Laboratory data

| composition | formation enthalpy [kcal/mol], lab-measured |
|---|---|
| AgIO3 (298 K) | -42 |